C76 (fullerene solid, 1s, for C) | lab-measured | core-level binding energy 284.8 eV
Ni (film, 2p3/2, in mixed tribofilm, for Ni) | lab-measured | core-level binding energy 853 eV
YbVO4 (4f, ionization energy from vacuum level, higher-energy peak, for Yb) | lab-measured | core-level binding energy 18.2 eV
ZrO2 (powder, tetragonal, Zr 3d3/2, for Zr) | lab-measured | core-level binding energy 184.8 eV
Cu3BiS3 (wittichenite, 2s, before surface cleaning, for S) | lab-measured | core-level binding energy 225.71 eV
Fe (2p3/2, relative to Fermi level, for Fe) | lab-measured | core-level binding energy 706.8 eV
Sr3WO6 (powder, double perovskite, 4f7/2, W6+, doped with 0.5% Mn4+, before Al reduction, for W) | lab-measured | core-level binding energy 35.08 eV
Sb (4d3/2, relative to valence band top, for Sb) | lab-measured | core-level binding energy 33.44 eV